{"formula": "CrNb3S6 (P6322, chiral helimagnetic ordering, micro-sized crystal, approximate)", "source": "measured", "Curie temperature [K]": 124}
{"formula": "Sc3In", "source": "measured", "Curie temperature [K]": 6}
{"formula": "Ba2FeMoO6 (powder)", "source": "measured", "Curie temperature [K]": 345}
{"formula": "Ni2MnGa0.90Fe0.10", "source": "measured", "Curie temperature [K]": 390}
{"formula": "MnFeP0.5As0.5", "source": "measured", "Curie temperature [K]": 282}
{"formula": "Fe7S8 (NiAs-type)", "source": "measured", "Curie temperature [K]": 598}
{"formula": "HoP (Fm-3m, powder, NaCl type, zero field; flopside structure below 4.75 K)", "source": "measured", "Curie temperature [K]": 5.6}
{"formula": "CrO2", "source": "measured", "Curie temperature [K]": 386}
{"formula": "Y3In0.5Fe4.5O12", "source": "measured", "Curie temperature [K]": 475}
{"formula": "(VO)3(Cr(CN)6)2(H2O)13.5", "source": "measured", "Curie temperature [K]": 115}
{"formula": "Y3In0.14Fe4.86O12", "source": "measured", "Curie temperature [K]": 525}
{"formula": "Ni (Fm-3m, fcc)", "source": "measured", "Curie temperature [K]": 627}
{"formula": "BaFe12O19 (P63/mmc, magnetoplumbite, spontaneous magnetization parallel to c, along c)", "source": "measured", "Curie temperature [K]": 713.3}
{"formula": "Sm1.5Gd0.5Fe15Co2 (R-3m, powder, Th2Zn17 type)", "source": "measured", "Curie temperature [K]": 623}
{"formula": "Fe0.25Ni0.30Pt0.45 (P4/mmm, film, L1_0)", "source": "measured", "Curie temperature [K]": 490}
{"formula": "La0.7Sr0.3Mn0.9Ti0.1O3", "source": "measured", "Curie temperature [K]": 231}